Reported measurements

Researchers measured MgMoO4 (298 K) and found that its standard entropy is 118.9 J/(mol K).
Researchers measured S (β (monoclinic), 298 K) and found that its standard entropy is 32.6 J/(mol K).
When MoF5 (monoclinic, 298 K) is measured, the standard entropy is 178.7 J/(mol K).
Researchers measured Na2CO3 (298.15 K) and found that its standard entropy is 134.79 J/(mol K).
Researchers measured Nb (bcc, 298 K) and found that its standard entropy is 36.5 J/(mol K).
Researchers measured NaCl (298 K) and found that its standard entropy is 72.36 J/(mol K).
Researchers measured TaCl5 (monoclinic) and found that its standard entropy is 236 J/(mol K).
When Ni3Sn4 (δ, 298 K) is measured, the standard entropy is 257.9 J/(mol K).
Researchers measured Nd2O3 (A, 298 K) and found that its standard entropy is 158.68 J/(mol K).
Researchers measured CaCr2O4 (298 K) and found that its standard entropy is 125.23 J/(mol K).
When K2Al2Si4O12 (leucite, 298 K) is measured, the standard entropy is 368.2 J/(mol K).
When WOF4 (monoclinic, 298 K) is measured, the standard entropy is 175.7 J/(mol K).
When Rb (298.15 K) is measured, the standard entropy is 76.78 J/(mol K).
Researchers measured P (yellow phosphorus, 298 K) and found that its standard entropy is 41.09 J/(mol K).
Researchers measured Co3S4 (linnaeite, 298 K) and found that its standard entropy is 176 J/(mol K).
When Pd (298 K) is measured, the standard entropy is 37.89 J/(mol K).